Experimental results

Task: give the experimental result for SrF2.
Answer: pressure derivative of the bulk modulus 5.2

Task: give the experimental result for PON (cristobalite-type, nonhydrostatic compression, Birch-Murnaghan fit spanning a subtle transition at 12-20 GPa, 298 K).
Answer: pressure derivative of the bulk modulus 2.4

Task: give the experimental result for AlN (4-coordinate).
Answer: pressure derivative of the bulk modulus 4.4

Q: What pressure derivative of the bulk modulus has been measured for SiO2 (amorphous, fused silica, 298 K)?
A: -5.9.

Task: give the experimental result for SrO (adiabatic).
Answer: pressure derivative of the bulk modulus 5.18

Q: What pressure derivative of the bulk modulus has been measured for CoO?
A: 3.8.

Q: What pressure derivative of the bulk modulus has been measured for Cs2CuCl4?
A: 12.2.

Task: give the experimental result for K.
Answer: pressure derivative of the bulk modulus 3.91

Q: What pressure derivative of the bulk modulus has been measured for NaCl (adiabatic modulus)?
A: 4.93.

Q: What pressure derivative of the bulk modulus has been measured for Cd (P63/mmc, hcp, isothermal)?
A: 6.

Q: What pressure derivative of the bulk modulus has been measured for SiO2 (quartz, 298 K)?
A: 6.5.

Q: What pressure derivative of the bulk modulus has been measured for MnS (isothermal, 298 K)?
A: 3.3.

Task: give the experimental result for MgO (Fm-3m, periclase, isothermal modulus, 298 K).
Answer: pressure derivative of the bulk modulus 4.52

Q: What pressure derivative of the bulk modulus has been measured for ZnO (4-coordinated)?
A: 3.6.

Q: What pressure derivative of the bulk modulus has been measured for Fe (isothermal)?
A: 6.1.

Q: What pressure derivative of the bulk modulus has been measured for NaI (298 K)?
A: 4.1.